{"formula": "RbF (Fm-3m, NaCl structure)", "source": "measured", "cohesive energy [eV per atom]": 3.8}
{"formula": "AgInTe2", "source": "measured", "cohesive energy [eV per atom]": 2.68}
{"formula": "MgCO3", "source": "measured", "cohesive energy [eV per atom]": 5.648}
{"formula": "NaCl (Fm-3m, NaCl structure)", "source": "measured", "cohesive energy [eV per atom]": 3.31}
{"formula": "W (0 K)", "source": "measured", "cohesive energy [eV per atom]": 8.9}
{"formula": "BaS", "source": "measured", "cohesive energy [eV per atom]": 4.7}
{"formula": "VN (Fm-3m, NaCl type)", "source": "measured", "cohesive energy [eV per atom]": 6.395}
{"formula": "W (0 K)", "source": "measured", "cohesive energy [eV per atom]": 8.78}
{"formula": "PbBr2", "source": "measured", "cohesive energy [eV per atom]": 2.42}
{"formula": "C (diamond, heat of sublimation to atoms)", "source": "measured", "cohesive energy [eV per atom]": 7.35}
{"formula": "K", "source": "measured", "cohesive energy [eV per atom]": 1}
{"formula": "La2O3", "source": "measured", "cohesive energy [eV per atom]": 7.052}